Laboratory data

compound	refractive index (measured)
Cs2Ce(SO4)3(H2O)2 (least principal value)	1.602
Cu (at 365 nm, bulk sample)	1.0719
AlF(OH)2 (P21/c, at 589 nm, zharchikhite, least principal value)	1.532
K2FeCl4(H2O)2 (at 589 nm, douglasite, along c)	1.5
Li(N2H5)BeF4 (at 577 nm, greatest principal value)	1.4054
Y2O3 (film, nominal value for optical coatings)	1.87
NaNO3 (at 589 nm, nitratite, in the basal plane)	1.587
MnGeO3 (Pbca, at 589 nm, orthopyroxene (enstatite type), greatest principal value)	1.834
Mg3B7O13Cl (Pca21, at 589 nm, boracite, orthorhombic, least principal value)	1.6622
Al4(SO4)(OH)10(H2O)5 (at 589 nm, felsobanyaite)	1.518
Al (at 4762 nm)	6.8
CaF2 (Fm-3m, at 1256 nm, fluorite, 291 K)	1.4275
SiO2 (at 1681 nm, quartz, in the basal plane)	1.5258
LiNb0.19Ta0.81O3 (at 850 nm, in the basal plane, 293 K)	2.1666
(NH4)2Cd(NH3)2(H2O)2(SO4)2 (at 589 nm, greatest principal value)	1.514
NaLiAl4Si2O10(OH)2 (at 589 nm, ephesite, greatest principal value)	1.625
ZnF2(Pb5(CrO4)3SiO4)2 (at 589 nm, hemihedrite, greatest principal value)	2.65
SiO2 (quartz, violet light)	1.557
K3Na(SO4)2 (at 589 nm, glaserite, in the basal plane)	1.4901
CaB3O5(OH) (P21/c, at 589 nm, fabianite, least principal value)	1.6085
SiO2 (quartz, typical value, along c)	1.55
Al2O3 (at 1000 nm, sapphire, in the basal plane)	1.765
Na3.55K0.11Ca1.99Mg0.03Sr0.02Ba0.03Al8.17Fe0.06Si39.90O96(H2O)28.42 (Cmcm, at 589 nm, mordenite, natural hydrated mineral, composition from same locality, greatest principal value)	1.478
GaAs (at 206.6 nm, pseudo-optical function, no overlayer correction)	1.264
TiO2 (at 589 nm, along c)	2.908
SiO2 (amorphous, waveguide material)	1.45
Na2Mg2(Si2O5)3 (at 589 nm, greatest principal value)	1.546
LaF3 (long-wavelength electronic limit n_inf, extrapolated, in the basal plane)	1.593
KCa4Si8O20F(H2O)8 (at 589 nm, apophyllite, middle principal value)	1.534
SrTiO3 (average over directions)	2.49
FeTa2O6 (at 589 nm, tapiolite, least principal value)	2.27
SrF2 (at 750 nm, cubic)	1.435